Laboratory data

## Pr0.5Sr0.5MnO3 (film, [011]-oriented LSAT substrate, zero field)
Experimental results
magnetic order: antiferromagnetic

## MnBi (low-temperature phase)
Experimental results
magnetic order: ferromagnetic

## Sc2FeRu3Rh2B2
Experimental results
magnetic order: antiferromagnetic

## ErCrO3 (Pnma, powder, perovskite, Cr3+ sublattice ordering)
Experimental results
magnetic order: antiferromagnetic

## YbBa2Cu3O7 (Yb sublattice)
Experimental results
magnetic order: antiferromagnetic

## ErNi2B2C (coexists with superconductivity)
Experimental results
magnetic order: antiferromagnetic

## NdMnSi (P4/nmm, PbFCl type)
Experimental results
magnetic order: antiferromagnetic

## MnTe2 (type AF1 ordering)
Experimental results
magnetic order: antiferromagnetic